Mg2SiO4 (Imma, wadsleyite, 298 K) | measured | bulk modulus 172 GPa
Ta (Im-3m, bcc) | measured | bulk modulus 192 GPa
Mo (Im-3m, bcc, derived from single-crystal elastic constants, 298 K) | measured | bulk modulus 259.8 GPa
BeO (P63mc, bromellite, adiabatic, 298 K) | measured | bulk modulus 251 GPa
BaFe1.85Cr0.15As2 (collapsed tetragonal, high-pressure phase, extrapolated to zero pressure, 298 K) | measured | bulk modulus 178.6 GPa
CdCO3 | measured | bulk modulus 97 GPa
NaI (Fm-3m, rock salt, adiabatic, 300 K) | measured | bulk modulus 16.09 GPa
Mg2SiO4 (wadsleyite (β), hydrous, 0.73 wt% H2O; adiabatic, finite-strain fit to zero pressure, 300 K) | measured | bulk modulus 161.1 GPa
RbMnF3 (adiabatic) | measured | bulk modulus 67.5 GPa
Cd (P63/mmc, polycrystal, hcp, isothermal, third-order Birch-Murnaghan fit, 300 K) | measured | bulk modulus 46 GPa
TiBe12 (adiabatic, 298 K) | measured | bulk modulus 134 GPa
Ba8Ge43 | measured | bulk modulus 52.8 GPa
TiO2 (P42/mnm, rutile, Reuss value from single-crystal elastic constants, 298 K) | measured | bulk modulus 210.6 GPa
Ti (P63/mmc, α, hexagonal close-packed, 298 K) | measured | bulk modulus 105.6 GPa
NbH0.75 (298 K) | measured | bulk modulus 202.3 GPa
GdAlO3 (perovskite, adiabatic aggregate value) | measured | bulk modulus 203 GPa
Hf (298 K) | measured | bulk modulus 108.9 GPa
Os (polycrystal, pressure derivative fixed at 4, hydrostatic-equivalent angle 54.7 deg) | measured | bulk modulus 390 GPa
K (measurement temperature between 1 and 300 K) | measured | bulk modulus 3.2 GPa
Al (polycrystal, annealed, commercial purity) | measured | bulk modulus 75 GPa
C (Fd-3m, diamond, adiabatic) | measured | bulk modulus 445 GPa
KI (from single-crystal elastic constants, 160 K) | measured | bulk modulus 12.6 GPa
Cr2O3 (R-3c, eskolaite (corundum), isothermal, K' fixed at 4, 298 K) | measured | bulk modulus 238 GPa
CaSO4(H2O)2 (gypsum, isotropic polycrystalline average) | measured | bulk modulus 42.5 GPa